composition & method & diffusion prefactor D0 [cm²/s] \\
\hline
Yb (β, bcc, for Yb, 995 to 1086 K) & experiment & 0.12 \\
Au0.2Ni0.8 (polycrystal, for Au) & experiment & 1.1 \\
Th (polycrystal, β, for Re, 1663 to 1943 K) & experiment & 0.00404 \\
SiO2 (amorphous, isotope Ne-20, for Ne, 713 to 1258 K) & experiment & 0.000221 \\
Nb0.196Ti0.804 (polycrystal, for Ti, 1223 to 1784 K) & experiment & 0.00315 \\
U0.906Mo0.094 (for U, 1073 to 1313 K) & experiment & 0.0025 \\
Si0.93Ge0.07 (for P, 1098 to 1173 K) & experiment & 0.18 \\
Fe0.109Co0.891 (for Co, 1333 to 1583 K) & experiment & 0.0161 \\
Pd0.7Ag0.3 (for T) & experiment & 0.0065 \\
Sn (β, for Sn, along c, 433 to 501 K) & experiment & 7.7 \\
Ni0.948Co0.052 (for C, 873 to 1173 K) & experiment & 0.4 \\
Fe (Im-3m, α, bcc, paramagnetic range, for As) & experiment & 4.3 \\
NaCl (for Sr, 873 to 1023 K) & experiment & 0.0413 \\
Fe (α, paramagnetic state, magnetic term alpha=0.074, for Mo, 833 to 1163 K) & experiment & 150 \\
Na (Im-3m, bcc, self-diffusion, for Na) & experiment & 0.2 \\
Fe0.946Cr0.054 (for Fe, 953 to 1093 K) & experiment & 3.7 \\
Mg2SiO4 (forsterite, for Fe, 1273 to 1473 K) & experiment & 4.2e-06 \\
GaAs (intrinsic diffusivity, for Be) & experiment & 7e-06 \\
Nb0.054Ti0.946 (polycrystal, for Ti, 1223 to 1784 K) & experiment & 0.00127 \\
GaSb (F-43m, zincblende, for Cd) & experiment & 1.5e-06 \\
Fe (Im-3m, α, paramagnetic, for Ni, 1083 to 1173 K) & experiment & 1.3 \\
ZnO (for Cu) & experiment & 2e+07 \\
MgO (extrinsic regime, crushed single crystal, for O) & experiment & 2.5e-06 \\
Al0.9814Cu0.0186 (polycrystal, for Zn, 779 to 844 K) & experiment & 0.67 \\
CdTe (saturated Te pressure, for Te, 773 to 1073 K) & experiment & 0.000166 \\
Bi2Te3 (for Ag, in the basal plane) & experiment & 0.0022 \\
Ag0.725Cd0.275 (tracer diffusion in homogeneous alloy; percentages taken as atomic, for Cd, 799 to 1068 K) & experiment & 0.25 \\
Cr0.378Ni0.622 (polycrystal, 35 wt% Cr, for Cr, 1223 to 1633 K) & experiment & 0.2 \\
GaAs (for Ag, 700 to 1250 K) & experiment & 0.0025 \\
Ti (α, for H) & experiment & 0.018 \\
Zn (P63/mmc, hcp, for Zn, in the basal plane) & experiment & 0.18 \\
AgBr (for Br, 523 to 623 K) & experiment & 0.05 \\